Values from experiment

- Cu4SnS4 (β, orthorhombic): unit cell (experimental) c = 6.412 Å
- ThPt4Ge12 (Im-3, filled skutterudite): unit cell (experimental) a = 8.593 Å
- HfSiS (tetragonal): unit cell (experimental) a = 3.52 Å, c = 8 Å
- KFe2As2 (I4/mmm, ThCr2Si2 type): unit cell (experimental) a = 3.842 Å, c = 13.861 Å
- Rb2ZnSn3S8 (β, cubic): unit cell (experimental) a = 13.341 Å
- ThSiO4 (I41/amd, zircon): unit cell (experimental) a = 7.104 Å, c = 6.296 Å
- Ag7.98Sn1.02S4.19Se1.81 (canfieldite, cubic): unit cell (experimental) a = 10.815 Å
- NiAs (P63/mmc, niccolite, 298 K): unit cell (experimental) a = 3.618 Å, c = 5.034 Å
- HgBa2Ca3Cu4O10 (Hg-1234, annealed in nitrogen at 300 C, underdoped): unit cell (experimental) a = 3.853 Å, c = 19.003 Å
- Fe2TiO5 (pseudobrookite): unit cell (experimental) a = 9.797 Å, b = 9.981 Å, c = 3.73 Å
- RbFeF4 (P4/mbm, phase II, 440 K): unit cell (experimental) a = 5.383 Å, c = 6.41 Å
- Np (P4212, β, 633 K): unit cell (experimental) a = 4.91 Å, c = 3.39 Å